Laboratory data

By experiment, one obtains for ErPd3S4 (Pm-3n, powder, NaPt3O4 type, for Er-S) a bond length of 2.9 Å.

Measurements on PdTe (P63/mmc, NiAs type, for Pd-Te) yield a bond length of 2.8 Å.

Measurements on Pb0.45Ca0.55Fe0.5Nb0.5O3 (ceramic, perovskite, average B-site to oxygen distance, for Fe/Nb-O) yield a bond length of 2 Å.

Measurements on GaAs (four-coordinate Ga, for Ga-As) yield a bond length of 2.5 Å.

By experiment, one obtains for Mg2NF (I41/amd, powder, tetragonal, for Mg-N) a bond length of 2.1 Å.

By experiment, one obtains for MnSb (P63/mmc, NiAs type, for Mn-Mn, along c) a bond length of 2.9 Å.

By experiment, one obtains for KH2PO4 (high-temperature tetragonal, for P-O, 132 K) a bond length of 1.5 Å.

Measurements on Cr3Si (Pm-3n, A15 (Cr3Si type), for Cr-Cr) yield a bond length of 2.3 Å.

Measurements on Ca2SiO4 (Pnma, olivine, mean over the M2 octahedron, for Ca-O) yield a bond length of 2.4 Å.

Measurements on YFeO3 (Pnma, orthorhombic, mean of 8 Y-O in first shell, for Y-O) yield a bond length of 2.4 Å.

By experiment, one obtains for W (for W-W, 298 K) a bond length of 2.7 Å.

Measurements on Ce2Mg3(NO3)12(H2O)24 (for Ce-O) yield a bond length of 2.6 Å.

By experiment, one obtains for Mo6Cl12 (for Mo-Mo) a bond length of 2.6 Å.

Measurements on CuSO4(H2O)5 (mean of six in MeO6 octahedron, for Cu-O) yield a bond length of 2.1 Å.

Measurements on CeB6 (for Ce-B, 165 K) yield a bond length of 3 Å.

Measurements on Ba2YCu3O6.06 (P4/mmm, tetragonal, Cu(2)-O(2), plane copper site, for Cu-O, 298 K) yield a bond length of 1.9 Å.

By experiment, one obtains for Cs2(Pt(CN)4)(FHF)0.39 (I4/mcm, for Pt-Pt, along c) a bond length of 2.8 Å.

Measurements on (NH4)5Mo2Cl9(H2O) (for Mo-Mo) yield a bond length of 2.1 Å.

By experiment, one obtains for ThCr2Si2 (I4/mmm, ThCr2Si2 type, for Si-Si) a bond length of 2.7 Å.

By experiment, one obtains for I2 (within the molecule, for I-I) a bond length of 2.7 Å.

By experiment, one obtains for SiO2 (P42/mnm, stishovite, four shorter bonds of SiO6 octahedron, for Si-O) a bond length of 1.8 Å.

By experiment, one obtains for CdPd3O4 (Pm-3n, powder, NaxPt3O4 type, for Cd-O) a bond length of 2.5 Å.

By experiment, one obtains for FeSbS (P21/c, arsenopyrite type, shortest of three, for Fe-S) a bond length of 2.2 Å.

By experiment, one obtains for NaSi (mC32, closest Na-Si distance, for Na-Si) a bond length of 2.9 Å.